Experimental results

[lab-measured] O2 (solid, at 1 atm): melting point = 54 K
[lab-measured] GeO2 (I, soluble): melting point = 1390 K
[lab-measured] As2S3 (monoclinic): melting point = 583 K
[lab-measured] Li: melting point = 452 K
[lab-measured] Ge4SbTe5 (liquidus temperature): melting point = 958 K
[lab-measured] NH4NO3 (I): melting point = 441 K
[lab-measured] O2 (gamma, triple point): melting point = 54 K
[lab-measured] Hg3Ga2Te6: melting point = 980 K
[lab-measured] Nb (bcc): melting point = 2740 K
[lab-measured] P (red V): melting point = 870 K
[lab-measured] MgO: melting point = 3200 K
[lab-measured] Dy (Im-3m, β, bcc): melting point = 1680 K